## Mg3N2 (298 K)
Experimental results
density: 2.712 g/cm³

## BaBr2 (298 K)
Experimental results
density: 4.78 g/cm³

## UGaCo (5 K)
Experimental results
density: 12.07 g/cm³

## Nd
Experimental results
density: 7.003 g/cm³

## BN (β, cubic)
Experimental results
density: 3.45 g/cm³

## SiO2 (amorphous, Infrasil silica glass, 1473 K)
Experimental results
density: 2.206 g/cm³

## NpF6 (given as specific gravity)
Experimental results
density: 5 g/cm³

## H2O (ice, given as specific gravity, 273 K)
Experimental results
density: 0.9 g/cm³

## Cu (from specific gravity)
Experimental results
density: 8.91 g/cm³

## InSb (cubic)
Experimental results
density: 5.78 g/cm³

## Ta2C (Mo2C type)
Experimental results
density: 15.04 g/cm³

## NiSO4(H2O)6 (retgersite (tetragonal, α))
Experimental results
density: 2.07 g/cm³

## Mo2C (P63/mmc, hexagonal close-packed L'3, experimental, 293 K)
Experimental results
density: 9.04 g/cm³

## PbF2 (α, ambient)
Experimental results
density: 8.52 g/cm³

## Pb2(BO2)(OH)SO4 (monoclinic, calculated from X-ray cell)
Experimental results
density: 6.231 g/cm³

## NaMn5Si5O14(OH)(VO3)(OH) (saneroite)
Experimental results
density: 3.47 g/cm³

## Pd (fcc, 293 K)
Experimental results
density: 12.02 g/cm³

## SeBr4 (195 K)
Experimental results
density: 4.03 g/cm³

## KCN (Fm-3m, cubic)
Experimental results
density: 1.52 g/cm³

## SrCO3 (strontianite, specific gravity)
Experimental results
density: 3.7 g/cm³

## KAlSi3O8 (microcline, specific gravity)
Experimental results
density: 2.6 g/cm³

## LiNO3(H2O)3 (Cmcm)
Experimental results
density: 1.55 g/cm³

## Ti2S3 (Fd-3m, cubic)
Experimental results
density: 3.584 g/cm³

## Hg2Cl2 (calomel)
Experimental results
density: 7.16 g/cm³